{"formula": "Co (low-temperature limit)", "source": "experimental", "saturation magnetisation [T]": 1.8}
{"formula": "Fe7S8 (monoclinic pyrrhotite, 300 K)", "source": "experimental", "saturation magnetisation [T]": 0.1}
{"formula": "La0.2Sm0.6Lu1.6Ca0.6Ge0.6Fe4.4O12 (Ia-3d, film, garnet)", "source": "experimental", "saturation magnetisation [T]": 0.078}
{"formula": "NiFe2O4 (technical soft ferrite, saturation induction)", "source": "experimental", "saturation magnetisation [T]": 0.27}
{"formula": "Ba3Zn2Fe24O41 (Z-type, 298 K)", "source": "experimental", "saturation magnetisation [T]": 0.39}
{"formula": "Y3Fe4.95Si0.05O12 (Ia-3d, garnet, 293 K)", "source": "experimental", "saturation magnetisation [T]": 0.17}
{"formula": "Y3Sc0.37Fe3.61Ga1.02O12 (film, epitaxial layer on GGG)", "source": "experimental", "saturation magnetisation [T]": 0.05}
{"formula": "Fe (purified iron, 99.95% Fe)", "source": "experimental", "saturation magnetisation [T]": 2.1}
{"formula": "Y0.67Sm0.52Lu1.04Ca0.77Fe4.23Ge0.77O12 (film, garnet)", "source": "experimental", "saturation magnetisation [T]": 0.053}
{"formula": "Fe0.815Al0.185 (slow-cooled to room temperature)", "source": "experimental", "saturation magnetisation [T]": 1.6}
{"formula": "Y2.37Gd0.6Dy0.03Fe5O12 (polycrystal, garnet, 298 K)", "source": "experimental", "saturation magnetisation [T]": 0.14}
{"formula": "Ba2Zn2Fe28O46 (X-type hexaferrite)", "source": "experimental", "saturation magnetisation [T]": 0.58}